Experiments find that CaZrO3 has a bulk modulus of 154 GPa. Experiment gives PbS a bulk modulus of 52 GPa. Experiment gives Zn (isothermal, 100 K) a bulk modulus of 63.9 GPa. Experiment gives SiO2 (P42/mnm, stishovite, isothermal) a bulk modulus of 300 GPa.